Experimental results

As measured, Nd (4d5/2, for Nd) is found to have a core-level binding energy of 120.5 eV.
La2O3 (powder, 3d5/2, for La) was studied experimentally, and its core-level binding energy equals 835 eV.
As measured, NiS (2p3/2, for S) is found to have a core-level binding energy of 162.8 eV.
As measured, Re (4d5/2, for Re) is found to have a core-level binding energy of 260 eV.
As measured, FeS (2p, for S) is found to have a core-level binding energy of 161.6 eV.
As measured, Cr (M2,3, for Cr) is found to have a core-level binding energy of 43 eV.
As measured, Ru (2p3/2, for Ru) is found to have a core-level binding energy of 2838.6 eV.
As measured, Cd (3s, for Cd) is found to have a core-level binding energy of 770 eV.
Li2Si2O5 (O 1s, bridging oxygen, crystalline, C 1s at 284.8 eV, for O) was studied experimentally, and its core-level binding energy equals 532.5 eV.
As measured, SnO (3d5/2, for Sn) is found to have a core-level binding energy of 486.6 eV.
As measured, YFe2 (2p3/2, relative to Fermi level, for Fe) is found to have a core-level binding energy of 706.8 eV.
MnO (O 1s, for O) was studied experimentally, and its core-level binding energy equals 529.8 eV.
CuS (2p3/2, higher-energy of two S environments, for S) was studied experimentally, and its core-level binding energy equals 161.97 eV.
As measured, Zr (3d5/2, for Zr, 298 K) is found to have a core-level binding energy of 178.9 eV.
As measured, Cu (2s, for Cu) is found to have a core-level binding energy of 1098 eV.
Cu2ZnSnS4 (film, 2p3/2, electrodeposited and sulfurized film, for S) was studied experimentally, and its core-level binding energy equals 162 eV.